Reported measurements

When Fe (Im-3m, polycrystal, α, for Cr, 1048 to 1148 K) is measured, the activation energy of diffusion is 57.5 kcal/mol.
When Fe0.992Al0.008 (for Fe, 1273 to 1523 K) is measured, the activation energy of diffusion is 75 kcal/mol.
Researchers measured Pu (ε, chemical diffusion, 0.48-2.6 at% Ga, for Ga, 833 to 913 K) and found that its activation energy of diffusion is 13.2 kcal/mol.
When CaFe2O4 (self-diffusion, for Fe, 1163 to 1413 K) is measured, the activation energy of diffusion is 72 kcal/mol.
When Ti (Im-3m, polycrystal, β, lower-energy term of two listed, for P, 1223 to 1873 K) is measured, the activation energy of diffusion is 24.1 kcal/mol.
Researchers measured Cu0.52Zn0.48 (for Sb, 624 to 867 K) and found that its activation energy of diffusion is 23.5 kcal/mol.
When Au (for Ag, 972 to 1281 K) is measured, the activation energy of diffusion is 40.2 kcal/mol.
Researchers measured Pu0.5Zr0.5 (εβ, intrinsic diffusion in a concentration gradient, for Zr, 973 to 1143 K) and found that its activation energy of diffusion is 29 kcal/mol.
When Ti (polycrystal, beta, high-energy term of two-exponential fit, for Sn, 1223 to 1873 K) is measured, the activation energy of diffusion is 69.2 kcal/mol.
When Ni (polycrystal, for Co, 1123 to 1643 K) is measured, the activation energy of diffusion is 64.4 kcal/mol.
Researchers measured Gd (polycrystal, β, for Gd, 1549 to 1581 K) and found that its activation energy of diffusion is 32.7 kcal/mol.
Researchers measured Ag0.9825Cu0.0175 (for Ag, 1023 to 1123 K) and found that its activation energy of diffusion is 44.8 kcal/mol.